compound & method & bond length [Å] \\
\hline
Ne (Fm-3m, fcc, for Ne-Ne, 20.4 K) & experiment & 3.2 \\
VCl2 (P-3m1, powder, CdI2 type, for V-Cl) & experiment & 2.5 \\
MnF2 (shortest in octahedron, for Mn-F) & experiment & 2.1 \\
Mg(OH)2 (CdX2 type, for Mg-O) & experiment & 2.1 \\
BiF5 (four shorter bonds of BiF6 octahedron, for Bi-F) & experiment & 1.9 \\
LaFeO3 (perovskite, Fe-O2, shorter, for Fe-O) & experiment & 2 \\
Cs2Te4O9 (I-42d, Te(1) site, shortest bond, for Te-O) & experiment & 1.9 \\
NaCu3Ru4O12 (for Na-O) & experiment & 2.6 \\